Measured properties

formula & method & linear thermal expansion coefficient [10⁻⁶/K] \\
\hline
Pu (I4/mmm, δ', mean over phase range, on cooling) & experiment & -61 \\
B4C (353 to 1273 K) & experiment & 4.6 \\
Sb2Se3 (573 to 773 K) & experiment & 16 \\
MnCO3 (R-3c, calcite type, in the basal plane, 298 K) & experiment & 1.34 \\
Nb2AlC (along a) & experiment & 8.8 \\
Sn (body-centred tetragonal) & experiment & 20 \\
Zn2SiO4 (willemite) & experiment & 3 \\
MgO (ceramic, 298 to 1773 K) & experiment & 16 \\
Al2O3 (ceramic, typical value, package substrate ceramic) & experiment & 7.2 \\
Al2O3 (ceramic, hot-pressed, 273 to 1273 K) & experiment & 9 \\
Cr23C6 (Fm-3m, D8_4) & experiment & 10.1 \\
Al2TiO5 (ceramic, microcracked sintered ceramic, no additives, 298 to 1723 K) & experiment & 0.87 \\
MgAl2O4 (Fd-3m, polycrystal, spinel, 293 to 1273 K) & experiment & 9 \\
Ce0.92Fe4Sb12.1 (Im-3, powder, filled skutterudite, temperature range not stated; patterns taken at 10-300 K) & experiment & 10.6 \\
BaB2O4 (beta, along c, 298 K) & experiment & 36 \\
Be2C (298 K) & experiment & 7.47 \\
ScBO3 (R-3c, calcite type, along c, 298 K) & experiment & 9.72 \\
AlN (along c, 300 K) & experiment & 2.227 \\
BaCrO4 (along a) & experiment & 16.5 \\
W2C (along a) & experiment & 6.4 \\
Pt & experiment & 10 \\
Mn0.110Ag0.890 (472 K) & experiment & 21.2 \\
SiO2 (α-quartz, along a) & experiment & 13.37 \\
ZnS (polycrystal, CVD, standard grade, 173 K) & experiment & 4.6 \\